Reported measurements

Experiment gives Co (288 K) a heat capacity of 26.1 J/(mol K).

Experiments find that Sn has a heat capacity of 24.8 J/(mol K).

Experiments find that UO2 (Fm-3m, CaF2 type, 290 K) has a heat capacity of 64.8 J/(mol K).

Experiment gives Sr (Fm-3m, fcc) a heat capacity of 26.4 J/(mol K).

Experiments find that NH4NO3 (Pmmn, G0_11 orthorhombic, 298 K) has a heat capacity of 139.3 J/(mol K).

Experiment gives Mg2Si (298.15 K) a heat capacity of 68.43 J/(mol K).

Experiment gives Na2CrO4(H2O)10 (solid) a heat capacity of 448 J/(mol K).

Experiment gives MgCO3 (R-3c, magnesite, 298 K) a heat capacity of 75.52 J/(mol K).

Experiments find that HgSe (300 K) has a heat capacity of 50.4 J/(mol K).

Experiment gives Cu (moderate temperatures, up to 400 F) a heat capacity of 24 J/(mol K).

Experiments find that Hg2Cl2 (273 K) has a heat capacity of 98.4 J/(mol K).

Experiments find that C (graphite, 293 K) has a heat capacity of 8.39 J/(mol K).

Experiment gives InAs (300 K) a heat capacity of 50.8 J/(mol K).

Experiment gives SiC (high purity, 293 K) a heat capacity of 27 J/(mol K).

Experiments find that Al (99.99% purity, 293 K) has a heat capacity of 25.5 J/(mol K).

Experiment gives Sb2O3 (Fd-3m, senarmontite, mean over 15-99 C, artificial crystals, 288 to 372 K) a heat capacity of 109.9 J/(mol K).

Experiments find that W (mean over 0 to 100 °C, 273 to 373 K) has a heat capacity of 23.9 J/(mol K).

Experiments find that Ti (listed as c_v, 293 K) has a heat capacity of 25 J/(mol K).

Experiment gives MgO (Fm-3m, periclase, 298 K) a heat capacity of 37.2 J/(mol K).

Experiments find that Co3O4 (298.15 K) has a heat capacity of 123.04 J/(mol K).

Experiments find that AlN (300 K) has a heat capacity of 32.8 J/(mol K).

Experiments find that LiBO2 (298.15 K) has a heat capacity of 59.8 J/(mol K).

Experiments find that NbC0.769 (300 K) has a heat capacity of 34.51 J/(mol K).

Experiments find that Al2Si2O5(OH)4 (kaolinite, 298 K) has a heat capacity of 245.17 J/(mol K).